Mn2Co2C by measurement -> Curie temperature 808 K
Fe0.93Ga1.07O3 by measurement -> Curie temperature 262 K
Fe40Ni40B20 (amorphous) by measurement -> Curie temperature 700 K
LiMnFeF6 (β, ferrimagnet; ordering of 2d sublattice, 1a Fe unsplit to 4.2 K) by measurement -> Curie temperature 112.7 K
Na5V3F14 (chiolite type) by measurement -> Curie temperature 21 K
Tb0.75Y0.25Co3B2 (extrapolated from figure) by measurement -> Curie temperature 14 K
La0.67Sr0.33Mn0.95Sn0.05O3 (film, on SrTiO3 (100), 500 Oe) by measurement -> Curie temperature 276 K
Zn0.8Cr0.2Te (film) by measurement -> Curie temperature 300 K